Values from experiment

Measurements on Pb(Zr0.52Ti0.48)O3 (ceramic, poled, derived from measured d and compliances, 298 K) yield a piezoelectric coefficient e31 of -3.08 C/m².

By experiment, one obtains for ZnO (hexagonal) a piezoelectric coefficient e31 of -0.57 C/m².

By experiment, one obtains for Pb(Zr0.53Ti0.47)O3 (film, effective thin-film coefficient e31,f) a piezoelectric coefficient e31 of -14 C/m².

Measurements on AlN (film, effective thin-film e31,f, sputtered on Si) yield a piezoelectric coefficient e31 of -1.3 C/m².

By experiment, one obtains for (Pb0.85Nd0.10)(Ti0.99Mn0.01)O3 (ceramic, poled, derived from measured d and compliances, 298 K) a piezoelectric coefficient e31 of 2.01 C/m².

By experiment, one obtains for BaTiO3 (ceramic, perovskite, poled ceramic, sample II, derived from measured d and compliances, 298 K) a piezoelectric coefficient e31 of -4.32 C/m².

By experiment, one obtains for AlN (P63mc, wurtzite, 298 K) a piezoelectric coefficient e31 of -0.58 C/m².

By experiment, one obtains for LiTaO3 a piezoelectric coefficient e31 of -0.22 C/m².

Measurements on AlN (film, effective e31,f of substrate-clamped film) yield a piezoelectric coefficient e31 of -1.05 C/m².

By experiment, one obtains for Li2B4O7 (298 K) a piezoelectric coefficient e31 of 0.24 C/m².

Measurements on AlN (P63mc, wurtzite, 300 K) yield a piezoelectric coefficient e31 of -0.48 C/m².

Measurements on PbMn0.02Nb0.04Zr0.4512Ti0.4888O3 (film, effective thin-film e31,f, single-crystal film on MgO) yield a piezoelectric coefficient e31 of -12 C/m².

By experiment, one obtains for Ba2NaNb5O15 (orthorhombic, 296 K) a piezoelectric coefficient e31 of -0.4 C/m².

Measurements on LiTaO3 yield a piezoelectric coefficient e31 of -0.143 C/m².

By experiment, one obtains for Pb(Mg0.2167Nb0.4333Ti0.35)O3 (ceramic, poled, 298 K) a piezoelectric coefficient e31 of -5 C/m².

Measurements on PbMg0.2233Nb0.4467Ti0.33O3 (domain-engineered multidomain, (001) cut, macroscopic 4mm, 298 K) yield a piezoelectric coefficient e31 of -3.9 C/m².